## NH4SCN (299 K)
Measured results
transition pressure: 0.195 GPa

## Ho (hP2 (Mg type), to hR3 (Sm type), 298 K)
Measured results
transition pressure: 7 GPa

## KNO3 (III, to phase IV, 487.7 K)
Measured results
transition pressure: 0.8826 GPa

## As2O3 (P21/c, claudetite II, second-order, to doubled unit cell, He medium)
Measured results
transition pressure: 2 GPa

## NaNbO3 (orthorhombic antiferroelectric, to paraelectric orthorhombic Pbnm, approximate onset)
Measured results
transition pressure: 8 GPa

## CdAl2S4 (I-4, defect chalcopyrite, to disordered NaCl-type structure, from vanishing of Raman spectrum)
Measured results
transition pressure: 13.5 GPa

## CsN3
Measured results
transition pressure: 0.4 GPa

## TlS (polycrystal, alpha-NaFeO2 type, to distorted alpha-NaFeO2 type (TlS III))
Measured results
transition pressure: 10 GPa

## K (Fm-3m, fcc, to K III (unknown structure), approximate, 298 K)
Measured results
transition pressure: 20 GPa

## Se (to Se-VII, 300 K)
Measured results
transition pressure: 14 GPa

## Dy (P63/mmc, polycrystal, dhcp, to distorted fcc (hR24), on compression, 298 K)
Measured results
transition pressure: 42 GPa

## SiO2 (stishovite, to orthorhombic CaCl2 structure, approximate)
Measured results
transition pressure: 54 GPa